Experimental results

[measured] KNbO3 (along c): static permittivity = 55
[measured] BaTiO3 (P4mm, tetragonal, constant stress, [111]-poled engineered domains, 13.3 um domain size, along [111]): static permittivity = 2087
[measured] GaAs (300 K): static permittivity = 13.18
[measured] ZnMoO4 (ceramic, microwave frequency): static permittivity = 8.67
[measured] Sm0.5Li0.5TiO3 (ceramic, at microwave frequency): static permittivity = 52
[measured] Ba(Zn0.18Co0.12Nb0.6Ga0.05Ta0.05)O3 (ceramic, microwave frequency): static permittivity = 35
[measured] PbMg0.2233Nb0.4467Ti0.33O3 (clamped, domain-engineered multidomain, (001) cut, along c, 298 K): static permittivity = 680
[measured] Tb2O3 (polycrystal, 298 K): static permittivity = 13.3